Values from experiment

Experiments find that Al(OH)3 (at 589 nm, gibbsite) has a refractive index of 1.58.
Experiment gives BAsO4 (at 589 nm, along c) a refractive index of 1.69.
Experiment gives NaCa2Mg5Si7BO22F2 (at 589 nm, fluor-boron-edenite, monoclinic amphibole, middle principal value) a refractive index of 1.598.
Experiment gives CaF2 (infrared, near transmission peak) a refractive index of 1.41.
Experiment gives CaBa(CO3)2 (at 589 nm, alstonite, greatest principal value) a refractive index of 1.673.
Experiments find that HfO2 (film, at 382.5 nm) has a refractive index of 1.99.
Experiment gives As2O3 (at 589 nm, arsenolite) a refractive index of 1.76.
Experiment gives Rh (Fm-3m, at 579 nm, fcc) a refractive index of 1.54.
Experiments find that KH2PO4 (typical value, in the basal plane) has a refractive index of 1.51.
Experiment gives Na3AlF6 (P21/c, at 589 nm, α, cryolite, greatest principal value) a refractive index of 1.3396.
Experiments find that Ca2PO4OH(H2O)2 (at 589 nm, isoclasite, least principal value) has a refractive index of 1.565.
Experiment gives CrPO4(H2O)6 (at 589 nm, triclinic, greatest principal value) a refractive index of 1.599.
Experiments find that LiNbO3 (at 589 nm, in the basal plane) has a refractive index of 2.33.
Experiments find that CaMnSi2O6 (at 589 nm, johannsenite, middle principal value) has a refractive index of 1.708.
Experiment gives PbWO4 (at 589 nm, stolzite) a refractive index of 2.269.
Experiments find that Ca2(UO2)3O2(PO4)2(H2O)7 (Pbca, at 589 nm, phurcalite, middle principal value) has a refractive index of 1.73.